Reported measurements

formula	unit cell (lab-measured)
ReSi (P213, FeSi type)	a = 4.774 Å
Ti (β, cI2, stable above 900 °C)	a = 3.307 Å
FeO(OH) (goethite (α), Pbnm setting)	a = 4.608 Å, b = 9.956 Å, c = 3.022 Å
CeN (Fm-3m, NaCl type)	a = 5.023 Å
Ho (hcp)	a = 3.577 Å, c = 5.616 Å
NaU2(PO4)3 (298 K)	a = 17.34 Å, b = 6.81 Å
CoO (film, nanocrystalline sputtered film, from (111) reflection)	a = 4.26 Å
SiC (P63mc, 4H)	c = 10 Å
Zn (hexagonal)	a = 2.665 Å, c = 4.946 Å
CoBr2(H2O)2 (low-temperature monoclinic form, 77 K)	a = 14.2 Å, b = 7.36 Å, c = 9.04 Å
MgB6O7(OH)6(H2O)2 (aksaite)	a = 12.54 Å, b = 24.327 Å, c = 7.48 Å
Mn (β, cP20)	a = 6.31 Å
GdC2 (I4/mmm, CaC2 type)	a = 3.72 Å, c = 6.27 Å
Cd3As2 (I41cd, α, tetragonal, 300 K)	c = 25.48 Å
Tl2Ba2CaCu2O8 (I4/mmm, 2212, tetragonal I4/mmm)	a = 3.9 Å, c = 29.4 Å
CaPtSi (P213, LaIrSi type)	a = 6.32 Å
Pb2Cr2Si2O9	a = 6.88 Å, b = 10.84 Å, c = 10.01 Å
GdCl3(H2O)6 (monoclinic)	a = 9.651 Å, b = 6.525 Å, c = 7.923 Å
Rb3Cu2Cl7	a = 24.843 Å, b = 7.216 Å, c = 7.216 Å
ThC2 (γ, cubic, high-temperature phase)	a = 5.806 Å
Ca0.163Fe0.718Mg1.05Ti0.026Al0.043(Al0.017Si1.983)O6 (pigeonite, natural lunar crystal)	a = 9.678 Å, b = 8.905 Å, c = 5.227 Å
NH4Br (powder, solid, cubic, 298 K)	a = 4.06 Å
CdLa2O2Se2 (tetragonal)	a = 4.068 Å
PrNiGa (TiNiSi type)	a = 7.404 Å, b = 4.518 Å, c = 6.914 Å
Ge3Nd4Rh4 (B2/b setting, c unique, gamma 110.08 deg)	a = 21.021 Å, b = 7.941 Å, c = 5.652 Å
LiMn0.5Ti0.5O2 (LiFeO2 type)	a = 4.216 Å
La9NdSi6O27 (P63/m, ceramic, apatite)	a = 9.729 Å, c = 7.191 Å
AlFe (cP2)	a = 2.91 Å
Hg4SiSe6 (monoclinic)	a = 12.811 Å, b = 7.403 Å, c = 12.747 Å
CuInTe2 (I-42d, chalcopyrite)	a = 6.161 Å
Pb2Gd8Si6O26 (apatite)	a = 9.54 Å, c = 6.95 Å
Kr (Fm-3m, fcc (A1), 82 K)	a = 5.695 Å